{"formula": "ZnS0.072Se0.928 (higher-frequency of two LO modes)", "source": "measured", "zone-centre LO phonon [cm⁻¹]": 306}
{"formula": "GaN (P63mc, film, wurtzite, A1, Mg-doped, on sapphire)", "source": "measured", "zone-centre LO phonon [cm⁻¹]": 739}
{"formula": "ZnS0.597Se0.403 (lower-frequency of two LO modes)", "source": "measured", "zone-centre LO phonon [cm⁻¹]": 234}
{"formula": "GaN (wurtzite, A1, extrapolated to 0 K, 0 K)", "source": "measured", "zone-centre LO phonon [cm⁻¹]": 738}
{"formula": "NaCl", "source": "measured", "zone-centre LO phonon [cm⁻¹]": 259}
{"formula": "CaF2 (Fm-3m, fluorite, 100 K)", "source": "measured", "zone-centre LO phonon [cm⁻¹]": 474}
{"formula": "CdS (P63mc, wurtzite, A1, along c)", "source": "measured", "zone-centre LO phonon [cm⁻¹]": 289}
{"formula": "HgSe (F-43m, zinc blende, 298 K)", "source": "measured", "zone-centre LO phonon [cm⁻¹]": 174}
{"formula": "Hg0.29Cd0.71Te (film, CdTe-like LO mode of two-mode alloy, 77 K)", "source": "measured", "zone-centre LO phonon [cm⁻¹]": 165}
{"formula": "Si (Fd-3m, diamond, 298 K)", "source": "measured", "zone-centre LO phonon [cm⁻¹]": 521}